Laboratory data

## Be (filament, 298 K)
Measured results
Young's modulus: 295 GPa

## Pd79.5Au4Si16.5 (amorphous)
Measured results
Young's modulus: 85.3 GPa